Measured properties

As measured, W is found to have a heat capacity of 26.25 J/(mol K).

As measured, CaF2 (300 K) is found to have a heat capacity of 70.2 J/(mol K).

RbI (298.15 K) was studied experimentally, and its heat capacity equals 52.47 J/(mol K).

Ti5O9 (298 K) was studied experimentally, and its heat capacity equals 275.91 J/(mol K).